Experimental results

Experiments find that Gd0.5Y0.5PO4 (I41/amd, zircon type) has a unit cell of a = 6.914 Å, c = 6.042 Å.
Experiments find that UGeSe (tetragonal) has a unit cell of c = 16.969 Å.